composition	linear thermal expansion coefficient (lab-measured) [10⁻⁶/K]
Al (mean over range, 273 to 373 K)	23.8